{"formula": "CuFeO2 (delafossite, onset of spin-density-wave order; four-sublattice antiferromagnetic below 11 K)", "source": "experimental", "Néel temperature [K]": 14}
{"formula": "Dy3Al5O12", "source": "experimental", "Néel temperature [K]": 2.5}